Laboratory data

As measured, Zn (mean over 0-100 C, 273 to 373 K) is found to have a thermal conductivity of 119.1 W/(m K).

As measured, CaYAlO4 (undoped, along a) is found to have a thermal conductivity of 3.7 W/(m K).

SiO2 (quartz, in the basal plane, 800 K) was studied experimentally, and its thermal conductivity equals 3.06 W/(m K).

TiO2 (rutile, along c, 20 K) was studied experimentally, and its thermal conductivity equals 1000 W/(m K).

As measured, SiO2 (quartz, in the basal plane, 323 K) is found to have a thermal conductivity of 5.96 W/(m K).

Pb (573 K) was studied experimentally, and its thermal conductivity equals 29.8 W/(m K).

Bi2Te3 (n-type, 300 K) was studied experimentally, and its thermal conductivity equals 1.45 W/(m K).

BiCuSeO (undoped, literature value) was studied experimentally, and its thermal conductivity equals 1.02 W/(m K).